Experimental results

composition, source, density [g/cm³]
"CuB(OH)4Cl (P4/n, bandylite)", measured, 2.8
"Fe2(SO4)3 (orthorhombic, 298 K)", measured, 3.1
TiC (fcc), measured, 4.9
"Ag2SO4 (Fddd, orthorhombic)", measured, 5.5
"FeSiO3 (ferrosilite, orthorhombic)", measured, 4
"FeS2 (Pa-3, pyrite, calculated from cell)", measured, 5
"NH4PF6 (cubic, 291 K)", measured, 2.2
RbBr (fcc), measured, 3.4